Experimental results

Q: What bond length has been measured for P (black phosphorus, bond linking top and bottom of a layer, for P-P)?
A: 2.244 Å.

Q: What bond length has been measured for InMo4O6 (for In-In)?
A: 2.863 Å.